Reported measurements

## Cu (conductivity)
Lab-measured results
resistivity: 1.6 μΩ cm

## Ta (Im-3m, film, bcc, sputtered film, approximate)
Lab-measured results
resistivity: 40 μΩ cm

## Pd0.8916Ir0.1084
Lab-measured results
resistivity: 35 μΩ cm

## Hf (273 K)
Lab-measured results
resistivity: 30 μΩ cm

## Zn (commercially pure metal, 293 K)
Lab-measured results
resistivity: 6 μΩ cm

## W (conductivity, 298 K)
Lab-measured results
resistivity: 5.6 μΩ cm

## Ti (P63/mmc, hcp (α), along c, 300 K)
Lab-measured results
resistivity: 51 μΩ cm

## Na (given as conductivity, 298 K)
Lab-measured results
resistivity: 4.7 μΩ cm

## Cu (273 K)
Lab-measured results
resistivity: 1.5 μΩ cm

## La4Ni3O10 (total electrical conductivity, 973 K)
Lab-measured results
resistivity: 10600 μΩ cm

## Cu (printed as conductivity, 293 K)
Lab-measured results
resistivity: 1.8 μΩ cm

## Ni0.795Fe0.180Mo0.025 (γ, 79 wt% Ni, 4 wt% Mo permalloy)
Lab-measured results
resistivity: 55 μΩ cm